Reported measurements

composition & method & cohesive energy [kcal/mol] \\
\hline
Sm (heat of sublimation) & experiment & 50 \\
Er (hcp, heat of sublimation at 25 C, 298 K) & experiment & 75.79 \\
Bi (heat of sublimation at 25 C, 298 K) & experiment & 49 \\
Y (0 K) & experiment & 101.2 \\
Ta (sublimation enthalpy at 298 K, 298 K) & experiment & 187 \\
P (white) & experiment & 75.6 \\
U (sublimation enthalpy at 298 K, 298 K) & experiment & 127 \\
Sn (β, sublimation enthalpy at 298 K, 298 K) & experiment & 70 \\
Pd (heat of sublimation at 25 C, 298 K) & experiment & 93 \\
Tm (enthalpy of atomisation at 298 K, 298.15 K) & experiment & 55.5 \\
Sr (enthalpy of formation of gaseous atoms at 298 K, 298 K) & experiment & 39 \\
Gd (P63/mmc, hcp, heat of sublimation at 25 C, 298 K) & experiment & 95.347 \\
Ar (fcc, heat of sublimation) & experiment & 1.77 \\
Nb (Im-3m, bcc, atomization enthalpy at 298 K, 298 K) & experiment & 175 \\
CaS (298 K) & experiment & 228 \\
Ar (solid) & experiment & 1.8 \\
BeCl2 & experiment & 258.9 \\
Ar (ccp, heat of atomization at 300 K or melting point, whichever lower) & experiment & 1.8 \\
Sm & experiment & 49.4 \\
Ag (enthalpy of atomisation at 298 K, 298 K) & experiment & 69.1 \\
Ru (close-packed hexagonal, heat of sublimation) & experiment & 155 \\
Ca (heat of sublimation at 25 C, 298 K) & experiment & 42 \\
BaI2 (298 K) & experiment & 244.8 \\
Cs (atomization energy of the metal) & experiment & 18.7 \\